Na0.396K0.005Mg0.537Ca0.550Fe0.072Cr0.022Ti0.007Mn0.001Al0.433Si1.971O6 (omphacite, hydrous, ~710 ppm water, 298 K) by measurement -> elastic constant C35 35 GPa